Values from experiment

[measured] Bi3Fe5O12 (Ia-3d, film, garnet, rf-magnetron sputtered): unit cell = a = 12.631 Å
[measured] TiSi2 (C54): unit cell = c = 8.549 Å
[measured] Ba2Zn2Fe12O22 (Y-type hexaferrite): unit cell = a = 5.88 Å, c = 43.56 Å
[measured] PrCu2Si2 (I4/mmm, powder, ThCr2Si2 type, 300 K): unit cell = a = 4.085 Å, c = 9.931 Å
[measured] KCN (cP12): unit cell = a = 6.52 Å
[measured] CaFe12O19 (P63/mmc, magnetoplumbite, stabilized with some La2O3, along c, 298 K): unit cell = c = 22.91 Å
[measured] Ru (hcp): unit cell = a = 2.706 Å, c = 4.282 Å
[measured] YB15.5CN (trigonal): unit cell = a = 5.592 Å, c = 10.873 Å